compound, source, Vickers hardness [GPa]
"Zr0.8215Ca0.1785O1.8215 (cubic, 9 wt% CaO stabilized, 298 K)", measured, 17.2
"MgAl2O4 (ceramic, spinel)", measured, 15.2
"WC ((0001) face, Meyer hardness, 1.08 HV)", measured, 18.036
"HfN (ceramic, hot isostatically pressed)", measured, 14.5